Measured properties

Measurements on MgAl2O4 (Fd-3m, spinel, natural spinel, 723 K) yield a volume thermal expansion coefficient of 26.57 10⁻⁶/K.

Measurements on V (Im-3m, bcc, solid at melting point, 2183 K) yield a volume thermal expansion coefficient of 64.9 10⁻⁶/K.

Measurements on C (graphite, 300 K) yield a volume thermal expansion coefficient of 24.9 10⁻⁶/K.

By experiment, one obtains for Pb (solid at the melting point) a volume thermal expansion coefficient of 120 10⁻⁶/K.

By experiment, one obtains for NdBa2Cu3O6.75 (powder, 182 to 293 K) a volume thermal expansion coefficient of 31 10⁻⁶/K.

Measurements on BiCl3 (mean over range, 78 to 194 K) yield a volume thermal expansion coefficient of 150 10⁻⁶/K.

By experiment, one obtains for KCr(SO4)2(H2O)12 (second sample, 85 to 290 K) a volume thermal expansion coefficient of 47.8 10⁻⁶/K.

By experiment, one obtains for (NH4)2HPO4 (P21/c, monoclinic, 82 to 290 K) a volume thermal expansion coefficient of 160 10⁻⁶/K.